Experimental results

formula & method & standard entropy [J/(mol K)] \\
\hline
Cu(IO3)2 (298 K) & experiment & 218 \\
EuSe (298 K) & experiment & 99.6 \\
VN (cubic) & experiment & 37 \\
BeSO4(H2O)2 (298.15 K) & experiment & 163.22 \\